Experimental results

Ba2MnO3 was studied experimentally, and its monoclinic angle β equals 93.74 °. As measured, Sr(SnCl3)2(H2O)5 is found to have a monoclinic angle β of 116.1 °. As measured, W18O49 (monoclinic) is found to have a monoclinic angle β of 115.14 °. Ni50Mn25Ga21.2Cu3.8 (polycrystal, 7M martensite, ingot, nominal composition, 298 K) was studied experimentally, and its monoclinic angle β equals 92.5 °.